Experimental results

compound	refractive index (experimental)
Zn3(AsO4)2(H2O)8 (at 589 nm, koettigite, least principal value)	1.622